Reported measurements

## Po
Measured results
melting point: 527 K

## MgF2
Measured results
melting point: 1520 K

## ZnO
Measured results
melting point: 2250 K

## Pr (Im-3m, β, bcc)
Measured results
melting point: 1210 K

## FeAs (orthorhombic crystals)
Measured results
melting point: 1300 K

## Cu(NO3)2(H2O)3
Measured results
melting point: 388 K

## ZnO (hexagonal)
Measured results
melting point: 2250 K

## TiCl2 (CdI2 type)
Measured results
melting point: 1310 K